Laboratory data

Ca6(H2O)6Mn9O6(PO4)9(H2O)3 (robertsite) | measured | unit cell a = 17.36 Å, b = 19.53 Å, c = 11.3 Å
NaAlSi3O8 (albite) | measured | unit cell a = 8.14 Å, b = 12.86 Å, c = 7.17 Å
RbHg(NO2)3 (perovskite) | measured | unit cell a = 5.45 Å
UGa (UGa type, orthorhombic) | measured | unit cell a = 9.4 Å, b = 7.6 Å, c = 9.42 Å
Mn2SnO4 (Fd-3m, spinel) | measured | unit cell a = 8.865 Å
MgAl2(SO4)4(H2O)22 (pickeringite) | measured | unit cell a = 6.17 Å, b = 24.2 Å, c = 20.8 Å
Li0.12Na0.88TaO3 (ceramic, orthorhombic Pbnm, hyper-hardened (rapidly quenched)) | measured | unit cell a = 5.449 Å, b = 5.515 Å, c = 7.764 Å
Ag2BaSnSe4 (orthorhombic) | measured | unit cell b = 7.499 Å
CaBi6Nb2Ti3O21 (film, CaBi2Nb2O9-Bi4Ti3O12 intergrowth, 200 nm film on MgO(100)) | measured | unit cell c = 58.59 Å
La1.85Sr0.15CuO4 (tetragonal) | measured | unit cell a = 3.78 Å, c = 13.24 Å
Y3FeB7 (Y3FeB7 type, 298 K) | measured | unit cell b = 15.658 Å
NiSb2 (marcasite, 298 K) | measured | unit cell a = 5.178 Å
YBa2Cu4O8 (124, orthorhombic) | measured | unit cell a = 3.84 Å, b = 3.87 Å, c = 27.24 Å
CrY2S4 (orthorhombic, cell with halved c) | measured | unit cell b = 12.53 Å
Ti0.98Al0.01Ga0.01 (α (hcp), annealed at 1270 C for 3 h) | measured | unit cell a = 2.947 Å, c = 4.685 Å
LiNaCO3 (triclinic) | measured | unit cell a = 14.265 Å, b = 14.261 Å, c = 3.38 Å